Researchers measured In2ZnI4 (α) and found that its melting point is 260 °C.

Researchers measured ZrC and found that its melting point is 3440 °C.

When Fe0.923Si0.077 (4 wt% Si) is measured, the melting point is 1450 °C.

When Sb2Te3 is measured, the melting point is 629 °C.

Researchers measured HfC (approximate value) and found that its melting point is 3900 °C.

When Zn is measured, the melting point is 416 °C.

Researchers measured K4P2O7 and found that its melting point is 1100 °C.

When (PNCl2)3 (orthorhombic) is measured, the melting point is 114 °C.

Researchers measured UO2 (Fm-3m, CaF2 type, approximate) and found that its melting point is 2800 °C.

When Al3PO7 is measured, the melting point is 2030 °C.

Researchers measured PbS (congruent) and found that its melting point is 1140 °C.

Researchers measured Mn3O4 (β) and found that its melting point is 1560 °C.